Measured properties

Experiment gives Cs2CO3 (298 K) a formation enthalpy of -1136.4 kJ/mol.
Experiment gives Ca10(PO4)6(OH)2 (298 K) a formation enthalpy of -13477 kJ/mol.
Experiment gives Mg5Al(AlSi3)O10(OH)8 (clinochlore, 14A, 298 K) a formation enthalpy of -8857 kJ/mol.
Experiments find that Ag2S (acanthite, 298 K) has a formation enthalpy of -32.59 kJ/mol.
Experiment gives Al2O3 (α, 298 K) a formation enthalpy of -1674.4 kJ/mol.
Experiments find that AgP3 has a formation enthalpy of -69.49 kJ/mol.
Experiments find that CrBr3 (298.15 K) has a formation enthalpy of -432.6 kJ/mol.
Experiments find that Na2S has a formation enthalpy of -369 kJ/mol.
Experiment gives Li2C2 (298 K) a formation enthalpy of -67.7 kJ/mol.
Experiments find that TiO2 (P42/mnm, rutile, 298 K) has a formation enthalpy of -912.7 kJ/mol.
Experiments find that CuGeSe2 (298 K) has a formation enthalpy of -129 kJ/mol.
Experiments find that Fe3O4 (α, 298 K) has a formation enthalpy of -1117 kJ/mol.